{"formula": "HoSe (Fm-3m, NaCl type (B1), for Ho-Se)", "source": "experimental", "bond length [Å]": 2.84}
{"formula": "La2CuO4 (orthorhombic, shortest La-O, O(2) site, for La-O)", "source": "experimental", "bond length [Å]": 2.304}
{"formula": "KAlSi3O8 (P-1, microcline, mean over T2(0) tetrahedron, for Si-O)", "source": "experimental", "bond length [Å]": 1.61}
{"formula": "CsV3O8 (mean, 12-coordinated Cs, for Cs-O)", "source": "experimental", "bond length [Å]": 3.3}
{"formula": "FeAsS (arsenopyrite, for As-S)", "source": "experimental", "bond length [Å]": 2.33}
{"formula": "Ag3NSeO3 (for Se-N)", "source": "experimental", "bond length [Å]": 1.67}
{"formula": "SrF2 (for Sr-F)", "source": "experimental", "bond length [Å]": 2.51}
{"formula": "NaN3 (R-3m, β, for N-N)", "source": "experimental", "bond length [Å]": 1.173}